{"formula": "Ga (orthorhombic, 295 K)", "source": "experimental", "density [g/cm³]": 5.97}
{"formula": "HfI4", "source": "experimental", "density [g/cm³]": 5.5}
{"formula": "KSCN (293 K)", "source": "experimental", "density [g/cm³]": 1.9}
{"formula": "MnSb", "source": "experimental", "density [g/cm³]": 6.9}
{"formula": "Na2SO4(H2O)10 (mirabilite)", "source": "experimental", "density [g/cm³]": 1.464}
{"formula": "Na8Al6Si6O24Cl2 (P-43n, sodalite)", "source": "experimental", "density [g/cm³]": 2.27}
{"formula": "Zn (technically pure, 298 K)", "source": "experimental", "density [g/cm³]": 7.18}
{"formula": "EuSe (cubic)", "source": "experimental", "density [g/cm³]": 6.45}
{"formula": "Rb2Fe(SO4)2(H2O)6 (monoclinic)", "source": "experimental", "density [g/cm³]": 2.516}
{"formula": "CuB34 (R-3m)", "source": "experimental", "density [g/cm³]": 2.57}
{"formula": "Pt0.908Ru0.092 (composition converted from weight percent)", "source": "experimental", "density [g/cm³]": 20.67}
{"formula": "Gd3Al2Ga3O12 (garnet, theoretical density, doped 1 at% Ce)", "source": "experimental", "density [g/cm³]": 6.63}
{"formula": "NiSO4(H2O)7 (morenosite)", "source": "experimental", "density [g/cm³]": 1.98}
{"formula": "CaHAsO4(H2O) (haidingerite, artificial)", "source": "experimental", "density [g/cm³]": 2.962}
{"formula": "SrCrO4 (powder)", "source": "experimental", "density [g/cm³]": 3.75}
{"formula": "Y2SiO5 (C2/c, Ce-doped)", "source": "experimental", "density [g/cm³]": 4.45}